- Mn: heat of fusion (measured) 12.91 kJ/mol
- Na: heat of fusion (measured) 2.64 kJ/mol
- Al2O3 (approximate, at 2045 °C): heat of fusion (measured) 109 kJ/mol
- Au: heat of fusion (measured) 12.72 kJ/mol